Reported measurements

compound, source, bond length [Å]
"YB4 (P4/mbm, UB4 type, B(3)-B(3)', within octahedron, for B-B)", lab-measured, 1.809
"YBa2Cu3O6.96 (Pmmm, powder, orthorhombic, Cu1-O4 bond, for Cu-O, 296 K)", lab-measured, 1.849